Values from experiment

## Mn2Ga (F-43m, film, cubic C1_b, approximate, on V-buffered MgO)
Experimental results
saturation moment per atom: 0.5 μB

## Gd (α, 0 K)
Experimental results
saturation moment per atom: 7.63 μB

## FeCo2O4 (spinel)
Experimental results
saturation moment per atom: 0.143 μB

## Fe2O3 (powder, maghemite)
Experimental results
saturation moment per atom: 0.476 μB

## ErCo4B (4.2 K)
Experimental results
saturation moment per atom: 0.85 μB

## Ni98.75Cr0.25C1
Experimental results
saturation moment per atom: 0.556 μB

## Yb2Co17 (P63/mmc, Th2Ni17 type, 4.2 K)
Experimental results
saturation moment per atom: 1.08 μB

## Fe (Im-3m, bcc)
Experimental results
saturation moment per atom: 2.22 μB

## Ce0.4Pr0.6Al2 (4.2 K)
Experimental results
saturation moment per atom: 0.583 μB

## MnSi (spontaneous moment)
Experimental results
saturation moment per atom: 0.2 μB

## Pr2Fe4Co10B (powder, extrapolated to 1/H = 0, 77 K)
Experimental results
saturation moment per atom: 1.66 μB

## Fe (bcc, derived from saturation magnetisation)
Experimental results
saturation moment per atom: 2.18 μB

## Ho (near 0 K)
Experimental results
saturation moment per atom: 10.34 μB

## Na5V3F14 (powder, extrapolated to 0 K)
Experimental results
saturation moment per atom: 0.0882 μB

## Fe (monolayer, (110) face, Fe(110) monolayer-range film on W(110), Ag-overcoated, extrapolated to 0 K, 0 K)
Experimental results
saturation moment per atom: 2.52 μB

## CoFe2O4 (spinel)
Experimental results
saturation moment per atom: 0.471 μB

## GdCo5 (hexagonal, 0 K)
Experimental results
saturation moment per atom: 0.2 μB

## CdCr2Se4 (spinel)
Experimental results
saturation moment per atom: 0.803 μB

## Zn0.85V0.15O (film, 300 K)
Experimental results
saturation moment per atom: 0.038 μB

## Fe3O4 (inverse spinel)
Experimental results
saturation moment per atom: 0.586 μB

## La0.80Ca0.20MnO3 (orthorhombic)
Experimental results
saturation moment per atom: 0.752 μB

## Sn0.95Co0.05O2 (printed per dopant cation)
Experimental results
saturation moment per atom: 0.125 μB

## Ni50Mn29Ga21 (5 K)
Experimental results
saturation moment per atom: 0.9 μB

## Fe (film, 3.4 monolayer film on Cu(100), spin plus orbital moment)
Experimental results
saturation moment per atom: 3.01 μB

## MgFe2O4 (Fd-3m, spinel, inversion parameter 0.45)
Experimental results
saturation moment per atom: 0.157 μB

## LaMnO3.07 (polycrystal, orthorhombic perovskite, per Mn; cation-deficient, equal La and Mn vacancies, 5 K)
Experimental results
saturation moment per atom: 0.677 μB

## CrAlGe (TiSi2 type, spontaneous moment, 5 K)
Experimental results
saturation moment per atom: 0.137 μB

## Ba2Cu2Fe12O22 (R-3m, Y-type hexaferrite, 0 K)
Experimental results
saturation moment per atom: 0.187 μB

## Cu0.5Fe0.5Cr2S1.5Se2.5 (Fd-3m, polycrystal, spinel, 0 K)
Experimental results
saturation moment per atom: 0.41 μB

## Co (crystalline element)
Experimental results
saturation moment per atom: 1.7 μB

## Ho3Fe5O12 (Ia-3d, garnet)
Experimental results
saturation moment per atom: 0.6875 μB

## MnAs (293 K)
Experimental results
saturation moment per atom: 1.25 μB